Measured properties

In the laboratory, Si (positive charge state, electron-irradiated, for divacancy) shows a defect level above the valence band of 0.23 eV.
In the laboratory, Si (donor (0/+), activation enthalpy, p-type, for NiH complex) shows a defect level above the valence band of 0.49 eV.
In the laboratory, GaAs (for Cu) shows a defect level above the valence band of 0.44 eV.
According to lab measurements, CdTe (deep level in Cu-doped material, for Cu) has a defect level above the valence band of 0.36 eV.
In the laboratory, Si (donor level, for phosphorus-vacancy pair (E-center)) shows a defect level above the valence band of 0.27 eV.
In the laboratory, GaN (acceptor, Zn on Ga site, for Zn) shows a defect level above the valence band of 0.4 eV.
In the laboratory, CdTe (acceptor, Sb on Te site, for Sb) shows a defect level above the valence band of 0.28 eV.
According to lab measurements, GaP (acceptor, optical, Fe-diffused epitaxial layers, for Fe) has a defect level above the valence band of 0.84 eV.
According to lab measurements, Si (double donor, interstitial, activation energy, for Ti) has a defect level above the valence band of 0.28 eV.
According to lab measurements, CdTe (simple isolated vacancy, anneals out above 77 K, for Te vacancy) has a defect level above the valence band of 0.46 eV.
According to lab measurements, Si (for Cu) has a defect level above the valence band of 0.53 eV.
According to lab measurements, Si (donor, ++/+, interstitial, for Mn) has a defect level above the valence band of 0.26 eV.
In the laboratory, Si (level H191, fast-diffusing, for Hf) shows a defect level above the valence band of 0.43 eV.
In the laboratory, InSb (double acceptor, shallower level, for Cu) shows a defect level above the valence band of 0.023 eV.
According to lab measurements, InP (film, single acceptor, hole trap, Rh on cation site, approximate value, for Rh) has a defect level above the valence band of 0.73 eV.
According to lab measurements, ZnSe (acceptor (-/0), substitutional on cation site, for Ni) has a defect level above the valence band of 1.85 eV.